- YAlO3 (orthorhombic perovskite, Nd-doped): density (lab-measured) 5.35 g/cm³